[measured] Rh0.915Mo0.085 (Fm-3m, fcc, annealed at 1810 C): unit cell = a = 3.812 Å